What is the band gap of MoRh2? It has none, as it is a metal.

The band gap of SnMo6S8 is 0 eV, as it is metallic.